Experimental results

- ThO2 (thermionic): work function (experimental) 2.55 eV
- Cu: work function (experimental) 4.6 eV
- Sr (approximate): work function (experimental) 2.74 eV
- Zn (average over several experimental determinations): work function (experimental) 4.24 eV